Laboratory data

By experiment, one obtains for Sn2Fe(CN)6 (relative to Na2[Fe(CN)5NO]·2H2O, for Fe, 120 K) an isomer shift of 0.16 mm/s.
Measurements on Eu2(SO4)3 (relative to EuF3, for Eu, 300 K) yield an isomer shift of 0.35 mm/s.
By experiment, one obtains for Ca2Al2.2Fe0.8Si3O12(OH) (epidote, relative to Fe; octahedral Fe3+, area fraction 0.92, for Fe, 298 K) an isomer shift of 0.36 mm/s.
By experiment, one obtains for YBa2Cu2.955Fe0.045O7 (orthorhombic, site D, relative to Fe metal at 300 K, oxygen content nominally 7, for Fe) an isomer shift of -0.11 mm/s.
Measurements on Fe9(PO4)O8 (Fe(5) tetrahedral Fe(II), relative to α-iron, fit model I, for Fe, 292 K) yield an isomer shift of 0.97 mm/s.
Measurements on MgO (dilute 57Fe impurity, high-spin Fe3+, gamma-irradiated, against sodium ferrocyanide at 300 K, for Fe, 300 K) yield an isomer shift of 0.5 mm/s.
By experiment, one obtains for Fe0.951Ni0.049 (kamacite, relative to α-Fe at 295 K; phase in Bilibino meteorite, for Fe, 295 K) an isomer shift of 0.029 mm/s.
Measurements on Ni (dilute 197Au impurity in the host lattice, against metallic gold, for Au) yield an isomer shift of 5.2 mm/s.
By experiment, one obtains for Gd13.5Fe44.5B42 (relative to α-Fe, for Fe, 4.2 K) an isomer shift of 0.13 mm/s.
By experiment, one obtains for Fe4Bi2O9 (powder, octahedral site, against sodium nitroprusside, for Fe, 298 K) an isomer shift of 0.64 mm/s.
By experiment, one obtains for Na2NiFeF7 (relative to metallic iron at 300 K, for Fe, 300 K) an isomer shift of 0.44 mm/s.
By experiment, one obtains for Mg0.44Fe0.20Ca0.36SiO3 (augite, against metallic iron, Fe2+ at M1 site, natural sample, for Fe, 77 K) an isomer shift of 1.3 mm/s.
By experiment, one obtains for Na2Fe5Si8O22(OH)2 (riebeckite, relative to metallic Fe; Fe2+ at M3 site, for Fe, 298 K) an isomer shift of 1.1 mm/s.
Measurements on Sm5Fe2B6 (vs alpha-Fe, Fe1 6c site, for Fe, 80 K) yield an isomer shift of 0.6 mm/s.
By experiment, one obtains for I2 (129I resonance, relative to ZnTe source, for I, 100 K) an isomer shift of 0.82 mm/s.
By experiment, one obtains for OsO2 (69.6 keV line of 189Os, relative to 189Ir metal source, for Os) an isomer shift of 0.035 mm/s.
Measurements on Y3Fe5O12 (Ia-3d, powder, garnet, 24(d) site, relative to alpha-Fe at room temperature, for Fe, 298 K) yield an isomer shift of 0.14 mm/s.
By experiment, one obtains for RbI (relative to ZnTe, 129I centre shift, for I) an isomer shift of -0.43 mm/s.
By experiment, one obtains for SnS (relative to BaSnO3, for Sn, 78 K) an isomer shift of 3.5 mm/s.
Measurements on Fe0.9824C0.0176 (martensite, vs alpha-Fe; Fe nearest neighbour to octahedral C, for Fe, 298 K) yield an isomer shift of 0.15 mm/s.
Measurements on DyRhSn (P-62m, Fe2P type, relative to BaSnO3 at 295 K, for Sn, 295 K) yield an isomer shift of 1.8 mm/s.
Measurements on RbFeF4 (powder, α, relative to α-Fe at room temperature, for Fe, 80 K) yield an isomer shift of 0.55 mm/s.
By experiment, one obtains for NH4SnCl3 (relative to SnO2, liquid nitrogen temperature, for Sn) an isomer shift of 3.7 mm/s.
Measurements on Ba3FeO5 (relative to alpha-Fe, for Fe, 78 K) yield an isomer shift of -0.14 mm/s.
By experiment, one obtains for Fe0.9O (against metallic Fe; Fe2+ site A, for Fe, 203 K) an isomer shift of 0.96 mm/s.
Measurements on FeS2 (pyrite, against alpha-Fe, for Fe, 295 K) yield an isomer shift of 0.33 mm/s.
Measurements on Sn (α, 119Sn, against BaSnO3 at 77 K, for Sn) yield an isomer shift of 2 mm/s.
Measurements on Ag3Fe(CN)6 (relative to alpha-Fe, for Fe, 298 K) yield an isomer shift of -0.15 mm/s.
Measurements on Sr0.95Ca0.05Fe0.5Co0.5O2.67 (cubic perovskite, against alpha-Fe, doublet B of three-doublet fit, for Fe, 298 K) yield an isomer shift of 0.06 mm/s.
Measurements on SnO (α, relative to BaSnO3, bulk sample, for Sn, 295 K) yield an isomer shift of 2.7 mm/s.
By experiment, one obtains for CuMnSb (relative to SnO2 source, for Sb) an isomer shift of -7.6 mm/s.
By experiment, one obtains for SnBr4 (relative to CaSnO3 at room temperature, for Sn, 77 K) an isomer shift of 1.1 mm/s.